{"formula": "La (P63/mmc, dhcp, 300 K)", "source": "measured", "shear modulus [GPa]": 14.3}
{"formula": "HfC (300 K)", "source": "measured", "shear modulus [GPa]": 193}
{"formula": "ZnS (α)", "source": "measured", "shear modulus [GPa]": 33}
{"formula": "CaO (1200 K)", "source": "measured", "shear modulus [GPa]": 67.56}
{"formula": "Sm0.75Y0.25S (Fm-3m, NaCl type, along [100])", "source": "measured", "shear modulus [GPa]": 32}
{"formula": "SiO2 (polycrystal, trigonal, 293 K)", "source": "measured", "shear modulus [GPa]": 44}
{"formula": "Au (polycrystal)", "source": "measured", "shear modulus [GPa]": 28.2}
{"formula": "CaF2 (Fm-3m, fluorite, 298 K)", "source": "measured", "shear modulus [GPa]": 42.4}
{"formula": "Pt0.899Ir0.101 (298 K)", "source": "measured", "shear modulus [GPa]": 73.4}
{"formula": "TiAl (unrelaxed, resolved on {111}<11-2> slip system)", "source": "measured", "shear modulus [GPa]": 61.6}
{"formula": "Hg2Cl2 (tetragonal, isotropic Hill average from single-crystal elastic constants, 298 K)", "source": "measured", "shear modulus [GPa]": 6.88}
{"formula": "TeO2 (tetragonal, Hill average from single-crystal constants, 298 K)", "source": "measured", "shear modulus [GPa]": 18.99}